Reported measurements

formula & method & activation energy of diffusion [eV] \\
\hline
LiF (Fm-3m, NaCl type, for Li, 923 to 1073 K) & experiment & 1.9 \\
Nb (Im-3m, bcc, for Nb) & experiment & 3.62 \\
Fe (δ, for P) & experiment & 2.3828 \\
SiC (α, n-type, for Al, 2223 to 2673 K) & experiment & 6.1 \\
Zn (self-diffusion, for Zn) & experiment & 0.974 \\
UO2 (powder, chemical diffusion during oxidation to U3O7, for O, 433 to 623 K) & experiment & 1.1405 \\
GaAs (negative muonium (Mu-), heavily Si-doped n-type, from muon hop rate, for Mu, 475 to 625 K) & experiment & 0.73 \\
Nb (bcc, for Nb) & experiment & 3.62 \\
NaAl11O17 (β-alumina, Na+ ion diffusion, nominal formula, samples usually Na-rich, for Na) & experiment & 0.17 \\
Al (bulk (lattice) path, for Al) & experiment & 1.4 \\
Fe (Im-3m, α, bcc, interstitial impurity, for C) & experiment & 0.83 \\
Ni (dilute solution, for Cu, 1273 to 1373 K) & experiment & 2.67 \\
Fe (Fm-3m, γ (fcc), for Fe) & experiment & 2.9435 \\
HgTe (slow component, for Sn, 473 to 573 K) & experiment & 0.66 \\
SiO2 (amorphous, fused silica, molecular oxygen diffusion, for O2) & experiment & 1.2 \\
Ag2S (polycrystal, β, for Ag, 368 to 448 K) & experiment & 0.45 \\
Si (for Na, 1073 to 1373 K) & experiment & 0.72 \\
Fe (dilute, paramagnetic range below 911 C, for C, 1033 to 1184 K) & experiment & 0.9635 \\
GaP (diffusion from B face, for Au, 1373 to 1523 K) & experiment & 2.4 \\
Si (for Ga) & experiment & 3.41 \\
GaAs (for Cd, 1143 to 1423 K) & experiment & 2.4 \\
TaH0.66 (β, for H, 123 to 268 K) & experiment & 0.11 \\
Al2O3 (R-3c, α, self-diffusion, possibly grain-boundary enhanced or extrinsic, for Al) & experiment & 4.94 \\
ZnFe2O4 (for Fe) & experiment & 3.5 \\